Laboratory data

- Rb2CrCl4: Curie temperature (measured) 57 K
- Ho0.8Gd0.2Al2 (in a field of 19 kOe): Curie temperature (measured) 63 K
- (Fe0.50V0.50)2O3: Curie temperature (measured) 455 K
- CeAgSb2 (P4/nmm, ZrCuSi2 type): Curie temperature (measured) 9.6 K